In the laboratory, Au0.49Zn0.51 (β′ (ordered), for Au, 701 to 923 K) shows a diffusion prefactor D0 of 0.016 cm²/s.